[experimental] Mg3(PO4)2 (298 K): standard entropy = 45.2 cal/(mol K)
[experimental] Al2SiO5 (kyanite, 298 K): standard entropy = 20 cal/(mol K)
[experimental] AlPO4 (berlinite, hexagonal, 298 K): standard entropy = 21.7 cal/(mol K)
[experimental] TlI (298 K): standard entropy = 31 cal/(mol K)
[experimental] Al(OH)3 (298 K): standard entropy = 17 cal/(mol K)
[experimental] SrBr2 (298 K): standard entropy = 32.3 cal/(mol K)
[experimental] Pt (fcc): standard entropy = 10 cal/(mol K)
[experimental] ZnSO4(H2O)6 (298 K): standard entropy = 85.06 cal/(mol K)
[experimental] Ca3Ti2O7 (298 K): standard entropy = 56.1 cal/(mol K)
[experimental] B2O3 (298 K): standard entropy = 13 cal/(mol K)
[experimental] LiClO4(H2O)3 (298 K): standard entropy = 60.9 cal/(mol K)
[experimental] Er (298 K): standard entropy = 17.48 cal/(mol K)
[experimental] ZrF4 (β, monoclinic, 298.15 K): standard entropy = 25 cal/(mol K)
[experimental] BaSO4 (298 K): standard entropy = 32 cal/(mol K)
[experimental] CuN3 (298 K): standard entropy = 24 cal/(mol K)
[experimental] AlOCl (298 K): standard entropy = 13 cal/(mol K)